formula	heat capacity (measured) [J/(mol K)]
Fe2SiO4 (295.2 K)	132.1
SiO2 (quartz)	42
Sb (mean over range, 288 to 300.5 K)	25.42
ThS2 (orthorhombic)	70.5